Zr (α, for Zn, 1002 to 1114 K) was studied experimentally, and its activation energy of diffusion equals 2.32 eV.
La1.85Sr0.15CuO4 (tetragonal, for O, in the basal plane, 873 to 1173 K) was studied experimentally, and its activation energy of diffusion equals 0.84 eV.
As measured, Fe2O3 (α, constant oxygen pressure, for Fe) is found to have an activation energy of diffusion of 4.87 eV.
As measured, W (for W) is found to have an activation energy of diffusion of 5.47 eV.
As measured, SiO2 (amorphous, film, B2O3 vapor, Ar, for B) is found to have an activation energy of diffusion of 3.39 eV.
As measured, Ca5(PO4)3OH (ceramic, hydroxyapatite, water vapour pressure 30.7 kPa, for Sr, 1273 to 1673 K) is found to have an activation energy of diffusion of 3.55 eV.
As measured, Mg2SiO4 (for O, 1573 to 1873 K) is found to have an activation energy of diffusion of 3.02 eV.
GaSb (for Zn) was studied experimentally, and its activation energy of diffusion equals 1.6 eV.
Ge (approximate value, for Ge) was studied experimentally, and its activation energy of diffusion equals 3 eV.
Si (for Li, 298 to 1623 K) was studied experimentally, and its activation energy of diffusion equals 0.655 eV.
As measured, Ge (for Cd, 1033 to 1188 K) is found to have an activation energy of diffusion of 4.42 eV.
SiO2 (for P) was studied experimentally, and its activation energy of diffusion equals 4.03 eV.
Co (for Fe) was studied experimentally, and its activation energy of diffusion equals 2.6253 eV.
Si (neutral-vacancy term, intrinsic, for Si) was studied experimentally, and its activation energy of diffusion equals 4.76 eV.
As measured, Ag (fcc, dilute limit, for H) is found to have an activation energy of diffusion of 0.35 eV.
Al (grain bulk, electromigration context, for Al) was studied experimentally, and its activation energy of diffusion equals 1.4 eV.
Ta (bcc, dilute limit, highest of three temperature ranges, for H) was studied experimentally, and its activation energy of diffusion equals 0.167 eV.
Ni64In36 (P63/mmc, B8_2, for Ni, along c) was studied experimentally, and its activation energy of diffusion equals 2.34 eV.
As measured, SiO2 (amorphous, silica glass, for OH, 713 to 1423 K) is found to have an activation energy of diffusion of 0.85948 eV.
As measured, AgCl (for Ca, 533 to 713 K) is found to have an activation energy of diffusion of 1.07 eV.
Nb (bcc, self-diffusion, for Nb) was studied experimentally, and its activation energy of diffusion equals 4.1 eV.
Cd (for Cd, in the basal plane) was studied experimentally, and its activation energy of diffusion equals 0.83 eV.
As measured, Mo (for H, 523 to 623 K) is found to have an activation energy of diffusion of 0.36435 eV.
As measured, Ni50Zr50 (amorphous, film, approximate value and composition, same for interdiffusion, for Ni) is found to have an activation energy of diffusion of 1.2 eV.